Be3Al2(SiO3)6 (beryl, 298 K) by measurement -> elastic constant C55 65.8 GPa
NaNO2 (294 K) by measurement -> elastic constant C55 10 GPa
Al6Si2O13 (mullite) by measurement -> elastic constant C55 77.4 GPa
Mg2SiO4 (forsterite, 298 K) by measurement -> elastic constant C55 81.9 GPa
Ba2NaNb5O15 (orthorhombic mm2, constant electric field) by measurement -> elastic constant C55 66 GPa
KAl3Si3O10(OH)2 (muscovite, 298 K) by measurement -> elastic constant C55 17.6 GPa
Fe2SiO4 (700 K) by measurement -> elastic constant C55 45.5 GPa
S (α-S) by measurement -> elastic constant C55 4.28 GPa
Na2Al2Si3O10(H2O)2 (natrolite, 298 K) by measurement -> elastic constant C55 24.1 GPa
NH3SO3 (orthorhombic, 293 K) by measurement -> elastic constant C55 14.51 GPa
Mg2SiO4 (β) by measurement -> elastic constant C55 118 GPa
HIO3 (293 K) by measurement -> elastic constant C55 21.9 GPa